Experimental results

When MgF2 (polycrystal, 293 K) is measured, the linear thermal expansion coefficient is 11.1 10⁻⁶/K. When B2O3 (amorphous) is measured, the linear thermal expansion coefficient is 14.4 10⁻⁶/K. When Al2O3 (ceramic, electronic substrate) is measured, the linear thermal expansion coefficient is 8.3 10⁻⁶/K. When Si3N4 (along a) is measured, the linear thermal expansion coefficient is 3.01 10⁻⁶/K.